Measured properties

composition, source, Young's modulus [GPa]
"W (polycrystal, fibre)", experimental, 413
Al (99.5% pure), experimental, 69